Reported measurements

| formula | Vickers hardness [kgf/mm²], lab-measured |
|---|---|
| PdBi2 (C2/m, froodite, 25 g load) | 84 |
| Al2SiO4F2 (topaz, microhardness) | 1400 |
| C (Fd-3m, diamond, 298 K) | 10060 |
| ZrB2 (50 g load) | 2200 |
| ThS (100 g load, samples 85-98% dense) | 234 |
| Cu0.54Ni0.46 (annealed) | 95 |
| Al2O3 (R-3c, ceramic, α, hot-pressed cutting tool) | 1665 |
| Mo0.898Re0.102 (77 K) | 336 |
| SiO2 (amorphous) | 800 |
| Ca5(PO4)3F (apatite) | 616 |
| W2N (cubic) | 1200 |
| FeSb2S4 (berthierite, natural mineral, 100 g load) | 171 |